| compound | hole mass [m_e], measured |
|---|---|
| SnSe (Pnma, orthorhombic) | 0.07 |
| Ge (Fd-3m, diamond, density-of-states, 4 K) | 0.37 |
| GaSb (F-43m, zinc blende, heavy holes, 300 K) | 0.33 |
| GaN (single overall value) | 0.85 |
| GaAs (approximate value, heavy holes) | 0.4 |
| GaP (split-off band) | 0.34 |
| PbSe (transverse) | 0.034 |
| InP (light holes, 300 K) | 0.12 |
| InP (F-43m, zincblende, along [100], heavy holes) | 0.53 |
| ZnO (P63mc, wurtzite, along c, 1.6 K) | 0.59 |
| CuI (γ) | 1.4 |
| GaN (P63mc, wurtzite, heavy holes, 298 K) | 0.8 |
| GaN (P63mc, wurtzite, heavy holes, 300 K) | 1.4 |
| GaSb | 0.32 |
| CdS (averaged hole mass) | 0.8 |
| InAs (zincblende, heavy holes) | 0.35 |
| Ge (smallest effective mass) | 0.045 |
| PbSe (conductivity mass, band edge, from mt and ml, 4 K) | 0.041 |
| GaSb (F-43m, zincblende, density-of-states, heavy holes) | 0.37 |
| GaAs (heavy holes, 4.2 K) | 0.475 |
| GaAs (zincblende, heavy holes, 300 K) | 0.5 |
| ZnO (weighted average) | 0.59 |
| CdS (1.7 K) | 0.81 |
| ZnTe (lightly doped, 300 K) | 0.6 |